Values from experiment

compound	standard entropy (measured) [J/(mol K)]
MnCl2 (scacchite, 298.15 K)	118.2
SiO2 (α tridymite, 298.15 K)	43.93
KNO3 (298 K)	132.9
P2O5 (298 K)	114.5